{"formula": "Al2O3 (density 3800 kg/m3, not fully dense)", "source": "measured", "thermal conductivity [W/(m K)]": 29}
{"formula": "As2S3 (amorphous, glass, 313 K)", "source": "measured", "thermal conductivity [W/(m K)]": 0.1674}
{"formula": "Cu2Se (p-type, 298 K)", "source": "measured", "thermal conductivity [W/(m K)]": 1.57}
{"formula": "Cu0.686Zn0.314 (approximate, alloy composition given in wt%, 77 K)", "source": "measured", "thermal conductivity [W/(m K)]": 48}